Experimental results

Researchers measured Ba(OH)2 (298 K) and found that its density is 4.5 g/cm³. When CsCr(SO4)2(H2O)12 is measured, the density is 2.06 g/cm³. When La3Al (hexagonal) is measured, the density is 5.971 g/cm³. Researchers measured ZnTe (F-43m, sphalerite, X-ray density) and found that its density is 5.668 g/cm³. Researchers measured Mg6Al2(CO3)(OH)16(H2O)4 (hydrotalcite, measured specific gravity) and found that its density is 2.06 g/cm³. When Fe2O3 (hematite, natural mineral) is measured, the density is 5.1 g/cm³. Researchers measured AlCl3 (hexagonal, previously fused, 298 K) and found that its density is 2.44 g/cm³. When Ce (Fm-3m, fcc) is measured, the density is 6.75 g/cm³. Researchers measured Kr (Fm-3m, fcc) and found that its density is 3.07 g/cm³. Researchers measured CoK3(NO2)6(H2O)1.5 (cubic crystals) and found that its density is 2.6 g/cm³. Researchers measured LiB3O5 and found that its density is 2.4 g/cm³. When S (orthorhombic sulfur) is measured, the density is 2.07 g/cm³. When CaCl2 (hydrophilite, 288 K) is measured, the density is 2.152 g/cm³. When Na4(UO2)(CO3)3 (čejkaite) is measured, the density is 3.67 g/cm³. Researchers measured CaAl3(PO4)(SO4)(OH)6 (R-3m, woodhouseite) and found that its density is 3.012 g/cm³. When Nd (293 K) is measured, the density is 7.006 g/cm³.